[measured] Au (polycrystal, clean surface): work function = 5.1 eV
[measured] MoSe2 (monolayer, on graphene/SiC, in air at 20% humidity, n-doped, relative to graphene): work function = 4.3 eV
[measured] Re: work function = 4.8 eV
[measured] Cu (outgassed surface): work function = 4.4 eV
[measured] Sc (hexagonal close packed): work function = 3.5 eV
[measured] Yb2O3 (apparent (Richardson) work function): work function = 2.8 eV
[measured] Re: work function = 4.7 eV
[measured] TiB2 (extrapolated to 0 K from linear high-temperature dependence): work function = 4.1 eV
[measured] Co: work function = 5 eV
[measured] TaC (in vacuum, approximate): work function = 3.7 eV
[measured] Mo (polycrystal, from Li+ surface ionization slope, high temperature): work function = 4.3 eV
[measured] W ((110) face): work function = 5.2 eV
[measured] W ((133) face): work function = 4.7 eV
[measured] Pb (film, annealed at 250 K, deposited at 77 K): work function = 4 eV
[measured] C3N4 (graphitic, n-type): work function = 4.7 eV
[measured] Ga: work function = 4.5 eV
[measured] Si (amorphous, film, approximate value, before cesium coverage): work function = 4.2 eV
[measured] Re ((1011) face): work function = 5.4 eV
[measured] CaO (Richardson constant 10^-2): work function = 1.8 eV
[measured] Y2O3 (film, coating on metal, extrapolated to 0 K from linear high-temperature fit): work function = 2.9 eV
[measured] Fe: work function = 4.7 eV
[measured] Mg: work function = 3.6 eV
[measured] W: work function = 4.6 eV
[measured] HfC (polycrystal, effective work function for A = 120 A/cm2/K2, vacuum hot-pressed, 1800 K): work function = 4.2 eV
[measured] Os (polycrystal, Richardson value with fitted prefactor): work function = 6 eV
[measured] V (approximate): work function = 4.1 eV
[measured] Cs (polycrystal, bcc, approximate): work function = 1.9 eV
[measured] SrO: work function = 2 eV
[measured] HfN: work function = 3.7 eV
[measured] CuO (photoelectric threshold of semiconductor, surface possibly not fully clean): work function = 5.3 eV
[measured] TiN (film, capacitor top electrode): work function = 5 eV
[measured] Pt (before Cs adsorption): work function = 5.6 eV